ZnO (donor, Al on Zn site, second of two listed values, for Al) by measurement -> defect level below the conduction band 53 meV
Si (double donor, S+ state (one electron bound), for S) by measurement -> defect level below the conduction band 613.6 meV
Ge (donor, deeper of two levels, for O) by measurement -> defect level below the conduction band 200 meV
FeSi2 (Cmce, β, donor, Fe site, second of two levels, for Ni) by measurement -> defect level below the conduction band 150 meV
Si (donor, 1s ground state, for P) by measurement -> defect level below the conduction band 45.5 meV
Ge (donor, ground state (lowest 1S level), for As) by measurement -> defect level below the conduction band 14.17 meV
Si (donor, ground state ionisation energy, for Bi) by measurement -> defect level below the conduction band 68 meV
SiC (P63mc, 6H, donor, cubic site k1, for N) by measurement -> defect level below the conduction band 140 meV
Si (donor, neutral, substitutional, 1s(A1) ground state, for Sb, 10 K) by measurement -> defect level below the conduction band 42.77 meV
Si (donor, 1S ground state, lowest valley-orbit level, for Sb) by measurement -> defect level below the conduction band 42.7 meV
SiC (P63mc, 6H, donor, cubic (k2) carbon site, for N) by measurement -> defect level below the conduction band 142.4 meV
GaAs (donor, on Ga site, for Sn) by measurement -> defect level below the conduction band 6 meV
Ga0.7Al0.3Sb (donor, large lattice relaxation, for Te) by measurement -> defect level below the conduction band 46 meV
SnO2 (native donor, assignment to oxygen vacancy debated, for oxygen vacancy) by measurement -> defect level below the conduction band 30 meV
C (Fd-3m, diamond, shallow donor, for P) by measurement -> defect level below the conduction band 600 meV
GaP (donor, for Si) by measurement -> defect level below the conduction band 82.1 meV
C (Fd-3m, diamond, donor, activation energy, approximate, for P) by measurement -> defect level below the conduction band 570 meV
Ge (for Fe, 30 to 400 K) by measurement -> defect level below the conduction band 270 meV
SiC (P63mc, 4H, donor, for N) by measurement -> defect level below the conduction band 55 meV
ZnO (donor, ionization energy, for H) by measurement -> defect level below the conduction band 25 meV
ZnO (shallow donor, thermal activation energy, approximate, for H) by measurement -> defect level below the conduction band 35 meV
SiC (F-43m, film, 3C, donor, thermal activation energy, for N) by measurement -> defect level below the conduction band 54 meV
ZnO (donor, Zn site, tentative assignment, for Al) by measurement -> defect level below the conduction band 65 meV
AlSb (zinc-blende, donor, for Te) by measurement -> defect level below the conduction band 78 meV